Laboratory data

According to lab measurements, La2S3 has a density of 4.98 g/cm³.

According to lab measurements, K2Sn(OH)6 (trigonal) has a density of 3.197 g/cm³.

In the laboratory, Sn (grey) shows a density of 5.85 g/cm³.

According to lab measurements, ZrO2 (tetragonal) has a density of 6.1 g/cm³.

In the laboratory, La2Zr1.4Ce0.6O7 (ceramic, theoretical X-ray density) shows a density of 6.17 g/cm³.

In the laboratory, VAs shows a density of 6.28 g/cm³.

In the laboratory, Na6Ca2(AlSiO4)6(CO3)2(H2O)3 (cancrinite) shows a density of 2.4 g/cm³.

According to lab measurements, NpN has a density of 14.191 g/cm³.

In the laboratory, U shows a density of 18.93 g/cm³.

According to lab measurements, Ga2S (hexagonal) has a density of 4.18 g/cm³.

In the laboratory, Na3Hg (P63/mmc, α, Na3As type, X-ray density from lattice parameters, 307 K) shows a density of 3.56 g/cm³.

In the laboratory, MnSO4(H2O)7 (mallardite, synthetic, specific gravity) shows a density of 1.846 g/cm³.

In the laboratory, Li2B3PO8 (triclinic, calculated from X-ray cell) shows a density of 2.277 g/cm³.

According to lab measurements, B6Si has a density of 2.42 g/cm³.

In the laboratory, NiF2 (tetragonal) shows a density of 4.72 g/cm³.

In the laboratory, BiO(OH)0.5Cl0.5 (P4/nmm, daubréeite, calculated from X-ray cell, OH:Cl approximately 1:1) shows a density of 7.56 g/cm³.

In the laboratory, Ga2Sn2S5 (orthorhombic, X-ray density) shows a density of 4.23 g/cm³.

According to lab measurements, Zr0.5Nb0.5C (cubic) has a density of 7.3 g/cm³.

In the laboratory, Ca shows a density of 1.538 g/cm³.

According to lab measurements, K2Ca2Mg(SO4)4(H2O)2 (polyhalite) has a density of 2.8 g/cm³.

According to lab measurements, Al2SiO5 (sillimanite) has a density of 3.248 g/cm³.

In the laboratory, Cs2UO4 (tetragonal, 298 K) shows a density of 6.6 g/cm³.

In the laboratory, Cr2UO6 (powder, calculated from X-ray cell) shows a density of 7.31 g/cm³.

In the laboratory, Cr3C2 (orthorhombic, theoretical density) shows a density of 6.748 g/cm³.

In the laboratory, Ag4Hg2GeSe6 (γ, orthorhombic, calculated from X-ray cell) shows a density of 7.285 g/cm³.

According to lab measurements, PuAl4 (Imma, UAl4 type, X-ray density) has a density of 6.02 g/cm³.

According to lab measurements, Ag3AsS3 (R3c, proustite) has a density of 5.65 g/cm³.

According to lab measurements, UB2 (hexagonal) has a density of 12.87 g/cm³.

In the laboratory, Er (hexagonal, 298 K) shows a density of 9.06 g/cm³.

According to lab measurements, FeO (293 K) has a density of 5.6 g/cm³.

In the laboratory, Ag2Te (I, cubic, X-ray density, 1098 K) shows a density of 7.702 g/cm³.

In the laboratory, H2O (ice V, 110 K) shows a density of 1.23 g/cm³.